- RhAs (MnP type (B31)): unit cell (experimental) b = 3.58 Å
- ErSBr (powder, FeOCl type): unit cell (experimental) a = 5.32 Å, b = 4.01 Å, c = 8.08 Å
- Bi2Sr2Ca2Cu3O10 (Bi2223, tetragonal subcell): unit cell (experimental) a = 3.81 Å
- Bi2Pb0.3Sr2Ca2Cu2Co1O10.1592 (ceramic, Bi-2223, nominal composition, sample also contains Bi-2212): unit cell (experimental) a = 5.449 Å, b = 5.562 Å, c = 37.112 Å
- NaK2FeF6 (cubic): unit cell (experimental) a = 8.323 Å
- HgGa2Te4: unit cell (experimental) a = 6.005 Å, c = 12.01 Å
- Ba2MnCrF9 (tetragonal): unit cell (experimental) a = 20.606 Å, c = 15.507 Å
- Se (A8, 293 K): unit cell (experimental) a = 4.364 Å, c = 4.959 Å